formula	melting point (measured) [°C]
B4C (congruent)	2450
Sn (β bct)	232
ZnFe2O4 (Fd-3m, spinel, approximate)	1590
BaLaGa3O7 (gehlenite type, tetragonal, slightly off-stoichiometric Czochralski crystal)	1580
Tl4PbS3 (incongruent)	452
TeBr4	364
P (molecular P4)	44
Na2SO4(H2O)10 (Glauber's salt, approximate, incongruent)	32
CsNO3	406
Li2Mo3O10	559
Cs2O3 (Th3P4 type)	502
PbTe	915
NbBr5	268
Dy	1400
(Na2S)2H2O (incongruent)	88
Tc (hexagonal)	2160
GaCl2	175
KI	682
Nb5Si3 (I4/mcm, β, W5Si3 type)	2480
KAlGe3O8 (feldspar)	1120
Rb2HgP2Se6 (congruent)	578
TeF6	-39
Rb2TiBr6 (congruent)	672
SnBr4	29
Zn(NO3)2(H2O)6 (congruent, salt hydrate)	36
TiCo2 (P63/mmc, hexagonal Laves, 4H, incongruent, peritectic; Co-rich of stoichiometry)	1220
Xe(OSeF5)2	69
P (yellow (white))	44
W2C (hexagonal)	2800
Fe(NO3)3(H2O)6	35
GeBr2 (monoclinic)	122
YbIn (congruent)	1070